Gd3NiSi2 by measurement -> unit cell a = 11.398 Å, b = 4.155 Å, c = 11.31 Å
K2ReBr6 (Fm-3m, K2PtCl6 type) by measurement -> unit cell a = 10.44 Å
Pb5(AsO4)3Cl (clinomimetite, monoclinic, P21/b setting) by measurement -> unit cell a = 10.18 Å, c = 7.46 Å
LuB22C2N (trigonal) by measurement -> unit cell a = 5.595 Å
Ni2PSn (T5, Ni2PSn type) by measurement -> unit cell b = 3.59 Å
USbTe (P4/nmm, ZrSiS type) by measurement -> unit cell a = 4.321 Å, c = 9.063 Å
Ba3Ca1.18Nb1.82O8.73 (Fm-3m) by measurement -> unit cell a = 8.393 Å
Ni5Si2 (Ni5Si2 type) by measurement -> unit cell a = 6.67 Å